Experimental results

## Mg1.82Fe0.18SiO4 (Fd-3m, ringwoodite, anhydrous, 298 K)
Lab-measured results
volume thermal expansion coefficient: 25 10⁻⁶/K

## HfMnMo3O12 (Pnma, orthorhombic, 373 to 573 K)
Lab-measured results
volume thermal expansion coefficient: -11 10⁻⁶/K

## Al6Si2O13 (mullite, 1273 K)
Lab-measured results
volume thermal expansion coefficient: 17 10⁻⁶/K

## H2O (ice Ih, 273.15 K)
Lab-measured results
volume thermal expansion coefficient: 160 10⁻⁶/K

## Mg2SiO4 (forsterite, 1073 K)
Lab-measured results
volume thermal expansion coefficient: 44 10⁻⁶/K

## KF (mean over range printed as 0-79 C)
Lab-measured results
volume thermal expansion coefficient: 100 10⁻⁶/K

## Os (273 to 373 K)
Lab-measured results
volume thermal expansion coefficient: 15 10⁻⁶/K

## C (P63/mmc, graphite, 1073 K)
Lab-measured results
volume thermal expansion coefficient: 32 10⁻⁶/K

## Fe2SiO4 (olivine (fayalite), 1073 K)
Lab-measured results
volume thermal expansion coefficient: 31 10⁻⁶/K

## NaAlSi2O6 (C2/c, jadeite, zero-pressure value from P-V-T fit, K' fixed at 4, 300 to 1700 K)
Lab-measured results
volume thermal expansion coefficient: 26 10⁻⁶/K

## KI
Lab-measured results
volume thermal expansion coefficient: 126 10⁻⁶/K

## LiBr (89 to 194 K)
Lab-measured results
volume thermal expansion coefficient: 118 10⁻⁶/K